Laboratory data

TlNO3 | experimental | heat of fusion 9.5 kJ/mol